- Er (4d3/2, for Er): core-level binding energy (measured) 167.6 eV